Laboratory data

Q: What activation energy of ionic conduction has been measured for LiZr2(PO4)3 (α, rhombohedral NASICON, for Li)?
A: 0.39 eV.

Q: What activation energy of ionic conduction has been measured for LiAlSiO4 (P6422, for Li)?
A: 0.95 eV.

Q: What activation energy of ionic conduction has been measured for NH4ClO4 (powder, solid, pressed powder, 323 to 383 K)?
A: 1.1 eV.

Q: What activation energy of ionic conduction has been measured for (ThO2)0.92(Y2O3)0.08 (dopant percentage taken as mol%, for O)?
A: 1.1 eV.